composition & method & density [g/cm³] \\
\hline
NH4Br (solid, cubic, 255 K) & experiment & 2.4 \\